Laboratory data

[experimental] NaO2: melting point = 825.15 K
[experimental] Al2O3 (sapphire): melting point = 2323 K
[experimental] Th: melting point = 2053 K
[experimental] UO2 (approximate): melting point = 3155 K
[experimental] TaAl3: melting point = 1772 K
[experimental] Nd3Te4 (cubic, column does not distinguish melting from decomposition): melting point = 1955 K
[experimental] Ti (β): melting point = 1940 K
[experimental] HgSe: melting point = 1063 K